Reported measurements

According to lab measurements, Ge (Fd-3m, diamond, TO and LO degenerate at zone centre, 300 K) has a zone-centre TO phonon of 9.02 THz.
In the laboratory, BN (F-43m, zincblende) shows a zone-centre TO phonon of 31.6 THz.